formula, source, cohesive energy [kJ/mol]
"V (atomization enthalpy at 0 K, 0 K)", lab-measured, 511
"Hf (sublimation enthalpy to monatomic gas at 298 K, 298 K)", lab-measured, 619.2
Sb (heat of atomisation), lab-measured, 262
"Cd (enthalpy of atomization at 298 K, 298 K)", lab-measured, 113
"Ca (standard enthalpy of atomisation, not 0 K, 298 K)", lab-measured, 178.2
"Fe (atomisation enthalpy at 298 K from standard-state element, 298 K)", lab-measured, 415.5
"Nb (atomisation enthalpy at 298 K, 298 K)", lab-measured, 721.3
"Ta (atomisation enthalpy at 298.15 K, 298 K)", lab-measured, 782
"C (graphite, standard enthalpy of atomisation)", lab-measured, 714
Sr (sublimation enthalpy), lab-measured, 165
"P (standard enthalpy of atomisation from the element's standard state, not 0 K energy)", lab-measured, 316.4
Mo (standard sublimation enthalpy), lab-measured, 658